| formula | static permittivity, measured |
|---|---|
| Cr2O3 | 12 |
| Pb0.4Ca0.6Fe0.5Ta0.5O3 (ceramic, perovskite, microwave frequency, mechanochemical powder sintered at 1050 C) | 62 |